Reported measurements

- FeO (fcc): Néel temperature (experimental) 198 K
- YFe2O4 (powder, oxygen-deficient, non-stoichiometric): Néel temperature (experimental) 200 K